Measurements on Zn3N2 (cI80) yield a unit cell of a = 9.76 Å.

Measurements on CuDy3SiSe7 (hexagonal) yield a unit cell of a = 10.382 Å.

By experiment, one obtains for Fe0.92O (Fm-3m, wustite, NaCl type) a unit cell of a = 4.293 Å.

By experiment, one obtains for YBa2Cu3O7 (film, orthorhombic, oxygen-deficient O7-x, x not stated; film composition Y0.91Ba2Cu3) a unit cell of a = 3.821 Å, b = 3.9 Å, c = 11.68 Å.